Experimental results

[experimental] Ni (film, Ni coating on stainless steel, before CVD): unit cell = a = 3.52 Å
[experimental] PrCrO3 (orthorhombic): unit cell = a = 5.45 Å, b = 5.48 Å, c = 7.72 Å
[experimental] TiCl3 (P63/mcm, β): unit cell = a = 6.27 Å, c = 5.82 Å
[experimental] SrAl2O4 (P6322): unit cell = a = 5.13 Å, c = 8.44 Å
[experimental] Sr3Li4Sb4: unit cell = a = 15.84 Å, b = 4.88 Å, c = 7.5 Å
[experimental] Si (boron-doped, 1e14 cm-3): unit cell = a = 5.43 Å
[experimental] Zn4Si2O7(OH)2(H2O) (hemimorphite): unit cell = a = 8.41 Å
[experimental] Ba3.5PbNd9Ti18O54 (ceramic, subcell, ignoring doubled c): unit cell = c = 3.84 Å
[experimental] Ga2O3 (Fd-3m, γ): unit cell = a = 8.22 Å
[experimental] Mn4Y14S25: unit cell = a = 12.62 Å, b = 78.9 Å, c = 3.78 Å
[experimental] Mo6Ni6C (Fd-3m, eta (filled Ti2Ni type)): unit cell = a = 10.89 Å
[experimental] SrF2 (Fm-3m, fluorite): unit cell = a = 5.8 Å
[experimental] Sm3Te4 (I-43d, Th3P4 type): unit cell = a = 9.51 Å
[experimental] NH4MnF3 (perovskite, cubic or pseudocubic cell): unit cell = a = 4.24 Å
[experimental] Au0.2Cu0.665Ge0.135 (P63/mmc, powder, hcp ζ, quenched from 400 °C, 303 K): unit cell = a = 2.67 Å, c = 4.35 Å
[experimental] VO1.20 (Fm-3m, B1): unit cell = a = 4.13 Å
[experimental] V4O9 (orthorhombic, Z=8, 298 K): unit cell = a = 8.23 Å, b = 10.32 Å, c = 16.47 Å
[experimental] SrNiF5 (BaGaF5 type): unit cell = a = 13.27 Å, b = 5.44 Å, c = 4.93 Å
[experimental] Li2MnSiO4 (P2_1/n): unit cell = a = 6.33 Å, b = 10.91 Å, c = 5.07 Å
[experimental] Ag2BaSnS4 (orthorhombic): unit cell = c = 8.12 Å
[experimental] TbTiO3 (powder, orthorhombic, Pbnm, 298 K): unit cell = a = 5.36 Å, b = 5.67 Å, c = 7.65 Å
[experimental] Ag1.55Cu0.45S (jalpaite, tetragonal): unit cell = a = 8.67 Å, c = 11.76 Å
[experimental] SrNiF4: unit cell = a = 3.94 Å, b = 14.44 Å, c = 5.65 Å
[experimental] Mg6Ni16Ge7 (Fm-3m, Mg6Cu16Si7 type): unit cell = a = 11.53 Å